Reported measurements

composition	refractive index (experimental)
NaCl (approximate, infrared transmission region)	1.5
AgCl (at 10000 nm, face centered cubic)	2
SrS2O6(H2O)4 (at 589 nm, hexagonal, smaller principal index)	1.5
MgO (polycrystal, at 9000 nm, hot-pressed)	1.4
CaB2O2(OH)4 (at 589 nm, vimsite, least principal value)	1.6
Y3Al5O12 (at 589 nm, garnet, Cr-doped, Czochralski grown)	1.8
MgSiO3 (Pbca, at 589 nm, enstatite, natural green gem, contains some Fe, greatest principal value)	1.7
SrF2 (at 11000 nm)	1.3
ZnS (at 8000 nm, Cleartran grade, 298 K)	2.2
SnO2 (rounded to one decimal, opacifier crystals in glaze)	2
BiAsO4 (at 589 nm, rooseveltite, greatest principal value)	2.2
KBr (near infrared transmission peak)	1.5
ZnS (at 5300 nm, α (hexagonal), in the basal plane)	2.3
Mg3Ca(CO3)4 (R32, powder, at 589 nm, huntite, approximate, orientation unresolved, grains under 2 um)	1.6
SiO2 (amorphous, at 795 nm)	1.5
(NH4)3NbO8 (least principal value)	1.6
SiO2 (at 394 nm, hexagonal, in the basal plane, 291 K)	1.6
(NH4)2Ca2V10O28(H2O)15 (at 589 nm, middle principal value)	1.8
CaF2 (polycrystal, at 5000 nm)	1.4
K2SeO4 (at 589 nm, least principal value)	1.5
As2Se3 (amorphous, at 5000 nm)	2.8
ZnO (P63mc, at 1550 nm, wurtzite, telecom C-band, along c)	1.9
SiO2 (at 768 nm, hexagonal, along c, 291 K)	1.5
K3InBr6	1.7